Si | lab-measured | stacking-fault energy 0.06 J/m²
Ag (fcc, approximate) | lab-measured | stacking-fault energy 0.02 J/m²